| Crystal | Eg (eV) |
|---|---|
| SrPdGe3 | 0 |
| Li2SrSiS4 | 3.94 |